Measured properties

EuO (NaCl type) by measurement -> magnetic order ferromagnetic
Gd2Cl3 by measurement -> magnetic order antiferromagnetic
Nd0.67Sr0.33MnO3 (film, sublayers in superlattices with YBa2Cu3O7-d) by measurement -> magnetic order ferromagnetic
La12Fe57.5As41 (Pmmn) by measurement -> magnetic order ferromagnetic